As (heat of atomization at 25 C, 298 K) by measurement -> cohesive energy 301 kJ/mol
Tc by measurement -> cohesive energy 657 kJ/mol